{"formula": "WF6", "source": "experimental", "melting point [K]": 274}
{"formula": "Ga2S3 (β)", "source": "experimental", "melting point [K]": 1360}
{"formula": "CdCl2 (layer)", "source": "experimental", "melting point [K]": 841}
{"formula": "PbSe (Fm-3m, halite)", "source": "experimental", "melting point [K]": 1340}
{"formula": "EuBr2", "source": "experimental", "melting point [K]": 941}
{"formula": "ZrAl2 (hexagonal, melting or decomposition, not distinguished)", "source": "experimental", "melting point [K]": 1911}
{"formula": "U0.8Pu0.2O2", "source": "experimental", "melting point [K]": 3023}
{"formula": "SiI4 (cubic)", "source": "experimental", "melting point [K]": 394}
{"formula": "AlP (zincblende)", "source": "experimental", "melting point [K]": 2803}
{"formula": "RbN3", "source": "experimental", "melting point [K]": 590.15}
{"formula": "ScCl3", "source": "experimental", "melting point [K]": 1240}
{"formula": "H2 (solid, triple point)", "source": "experimental", "melting point [K]": 13.96}
{"formula": "Pb", "source": "experimental", "melting point [K]": 601}